- Ga2O3: electron mobility (measured) 180 cm²/(V s)
- In2O3 (film, n-type, Ti-doped (2 wt% Ti target), sputtered, annealed at 520 C, Hall, 298 K): electron mobility (measured) 48.6 cm²/(V s)
- Ga0.11In0.89As (3.6e+16 carriers per cm³, 300 K): electron mobility (measured) 17800 cm²/(V s)
- Al0.3Ga0.7As (weak doping limit, 300 K): electron mobility (measured) 1000 cm²/(V s)
- Bi2Te3 (298 K): electron mobility (measured) 1200 cm²/(V s)
- Si (film, (111) film over 4 um thick on (0001) sapphire): electron mobility (measured) 300 cm²/(V s)
- Ba7.98Ga15.92Ge0.03Sn30.08 (I-43m, 2.4e+19 carriers per cm³, type-VIII clathrate, n-type, Hall, 300 K): electron mobility (measured) 74.3 cm²/(V s)
- SiC (P63mc, α, hexagonal, polytype uncertain): electron mobility (measured) 400 cm²/(V s)
- Mg2Si (lightly doped, 300 K): electron mobility (measured) 370 cm²/(V s)
- Hg5In2Te8 (sphalerite superlattice, 300 K): electron mobility (measured) 2000 cm²/(V s)
- SiC (4H): electron mobility (measured) 947 cm²/(V s)
- InP (film, undoped MOVPE epilayer, net donors 6-8e13 cm-3, 77 K): electron mobility (measured) 287000 cm²/(V s)
- GaP (F-43m, 1e+19 carriers per cm³, zincblende, approximate, doping about 1e19 cm-3, 77 K): electron mobility (measured) 450 cm²/(V s)
- Ge (doped, doping level misprinted in source, 298 K): electron mobility (measured) 3800 cm²/(V s)
- ZnO (film, epitaxial on sapphire, fast-pulsed laser deposition, n = 2 to 5 x 10^16 cm-3, 300 K): electron mobility (measured) 100 cm²/(V s)
- C (Fd-3m, diamond, high-quality diamond, drift, 298 K): electron mobility (measured) 2400 cm²/(V s)